Measured properties

## Mn3(Co(CN)6)2(H2O)13 (Fm-3m, directly measured density)
Experimental results
density: 1.6 g/cm³

## Co(NH3)6Br2
Experimental results
density: 1.9 g/cm³

## Ca6Al2S3O18(H2O)32
Experimental results
density: 1.7 g/cm³

## TiO2 (tetragonal, brown-black tetragonal form)
Experimental results
density: 3.8 g/cm³

## CaB3O4(OH)3(H2O) (colemanite, 298 K)
Experimental results
density: 2.4 g/cm³

## RbYSiS4 (orthorhombic, calculated from X-ray cell)
Experimental results
density: 3.1 g/cm³

## Ni0.771Fe0.229 (permalloy, composition converted from weight percent)
Experimental results
density: 8.6 g/cm³

## Ce2S3 (cubic)
Experimental results
density: 5.2 g/cm³

## SiO2 (α-quartz)
Experimental results
density: 2.7 g/cm³

## BiFeO3
Experimental results
density: 8.4 g/cm³

## Na2CO3(H2O)10 (Cc, natron)
Experimental results
density: 1.5 g/cm³

## SiC (ceramic, substrate ceramic)
Experimental results
density: 3.2 g/cm³